Reported measurements

In the laboratory, SbSBr (shortest of three Sb-S, for Sb-S) shows a bond length of 2.49 Å.
According to lab measurements, MnF3 (shortest of three distances, for Mn-F) has a bond length of 1.79 Å.
In the laboratory, KCoF3 (Pm-3m, cubic perovskite, for Co-F, 298 K) shows a bond length of 2.04 Å.
In the laboratory, NaCrSi2O6 (C2/c, ureyite, C-centered clinopyroxene, mean of 4, tetrahedral site, for Si-O) shows a bond length of 1.626 Å.
According to lab measurements, BaCl2(H2O)2 (Ba to water oxygen, for Ba-O) has a bond length of 2.76 Å.
In the laboratory, CsCl (Pm-3m, CsCl type, for Cs-Cl) shows a bond length of 3.57 Å.
In the laboratory, DyCoC2 (Amm2, CeNiC2 type, for C-C) shows a bond length of 1.37 Å.
In the laboratory, Cd (hexagonal, to closest atom in basal plane, for Cd-Cd) shows a bond length of 2.98 Å.
In the laboratory, InSb (from lattice constant, for In-Sb) shows a bond length of 2.81 Å.
According to lab measurements, ZnO (P63mc, wurtzite, average of the four bonds, for Zn-O) has a bond length of 1.988 Å.
In the laboratory, Mn0.25NbS2 (P63/m, Nb(1) site, undistorted prism, for Nb-S) shows a bond length of 2.5 Å.
In the laboratory, Na4Al3Si3O12Cl (sodalite, for Si-O) shows a bond length of 1.628 Å.
According to lab measurements, Ba (cI2, for Ba-Ba, 298 K) has a bond length of 4.35 Å.
According to lab measurements, Ba1.14Mo8O16 (Mo1-O2' capping, distorted cluster, for Mo-O) has a bond length of 2.104 Å.
In the laboratory, Nb3Al (A15, within Nb chains, for Nb-Nb) shows a bond length of 2.59 Å.
According to lab measurements, Pu2Co (P321, Fe2P type, Co-rich limit, for Pu-Pu) has a bond length of 3.21 Å.
In the laboratory, CaIrO3 (orthorhombic, four long equatorial bonds of distorted octahedron, for Ir-O) shows a bond length of 2.06 Å.
In the laboratory, Ta3SBr7 (Cm, within Ta3 cluster, two shorter edges, for Ta-Ta) shows a bond length of 2.862 Å.
In the laboratory, Ni81B19 (amorphous, mean pair distance in metallic glass, for Ni-Ni) shows a bond length of 2.52 Å.
In the laboratory, RbMnCl3(H2O)2 (β, Cl(I) site, shorter of two, for Mn-Cl) shows a bond length of 2.543 Å.
In the laboratory, Cs (Im-3m, bcc, for Cs-Cs) shows a bond length of 5.31 Å.
According to lab measurements, Ni(UO2)2(VO4)2(H2O)4 (Pnma, for U-O) has a bond length of 1.8 Å.
According to lab measurements, InVO4 (orthorhombic, for V-O) has a bond length of 1.593 Å.
According to lab measurements, Na4Mn4Ti5O18 (shortest of several Mn-O distances, for Mn-O) has a bond length of 1.94 Å.